Measured properties

Experiment gives Fe (commercially pure) a melting point of 1537 °C.
Experiment gives MnI2 (hexagonal, in vacuum) a melting point of 638 °C.